formula & method & core-level binding energy [eV] \\
\hline
Yb (4d5/2, for Yb) & experiment & 184 \\
Lu (4p1/2, for Lu) & experiment & 412.4 \\
MgSO4(H2O)7 (2p, for Mg) & experiment & 51.6 \\
Ag2SO4 (3d5/2, for Ag) & experiment & 368.3 \\
B2O3 (1s, for B) & experiment & 192.6 \\
WSe2 (monolayer, 3d3/2, on sapphire, for Se) & experiment & 55.9 \\
LiFePO4 (Pnma, powder, olivine, 2p1/2, carbon-coated, 1.2577% Al impurity, for Fe) & experiment & 724.1 \\
Nb (4s1/2, for Nb) & experiment & 58 \\